Laboratory data

As measured, SrCO3 is found to have a melting point of 1770 K. As measured, Pd0.8Ni0.2 is found to have a melting point of 1633 K. Ru2Ge3 (high-temperature modification (h), incongruent (peritectic), approximate) was studied experimentally, and its melting point equals 1770 K. As measured, Se (hcp) is found to have a melting point of 490 K.